Measured properties

| formula | unit cell, experimental |
|---|---|
| FeNb3Se10 | a = 9.235 Å |
| Co2MnGe | a = 5.743 Å |